Measurements on Rb (Im-3m, bcc) yield a melting point of 315 K.
By experiment, one obtains for Al2O3 a melting point of 2322 K.
Measurements on LiNO3 yield a melting point of 522 K.
Measurements on SiO2 (quartz, metastable melting point) yield a melting point of 1698 K.
By experiment, one obtains for Sn a melting point of 502 K.
Measurements on Al2O3 yield a melting point of 2316 K.
Measurements on H3PO4 yield a melting point of 315.51 K.
Measurements on UB4 (tetragonal) yield a melting point of 2755 K.
Measurements on ZnGeP2 yield a melting point of 1295 K.
By experiment, one obtains for NO (solid) a melting point of 111 K.
By experiment, one obtains for ThO2 (Fm-3m, fluorite, congruent) a melting point of 3651 K.
By experiment, one obtains for InSb (cubic) a melting point of 798.15 K.
Measurements on Cr (bcc) yield a melting point of 2163 K.
Measurements on La4Si3O12 (hexagonal) yield a melting point of 2245 K.
Measurements on Be2C yield a melting point of 2372 K.
Measurements on Cu2S (Aem2, α) yield a melting point of 1393 K.
By experiment, one obtains for B4C a melting point of 2673 K.
By experiment, one obtains for KBr a melting point of 1005 K.
By experiment, one obtains for ICl (monoclinic) a melting point of 300.34 K.
Measurements on NbC yield a melting point of 3775 K.
Measurements on WB4 yield a melting point of 2293 K.
Measurements on AgInTe2 (I-42d, chalcopyrite) yield a melting point of 965 K.
By experiment, one obtains for Zr2Be17 (rhombohedral) a melting point of 2255 K.
By experiment, one obtains for NaF (cubic) a melting point of 1266 K.